Experimental results

Experiment gives Ni(CN)2 (precipitated, 298 K) a formation enthalpy of 30.5 kcal/mol.
Experiment gives PbSO4 (BaSO4 type, 298 K) a formation enthalpy of -219.9 kcal/mol.
Experiment gives CsCl (Pm-3m, cesium chloride structure) a formation enthalpy of -103 kcal/mol.
Experiments find that NSe (298 K) has a formation enthalpy of 42 kcal/mol.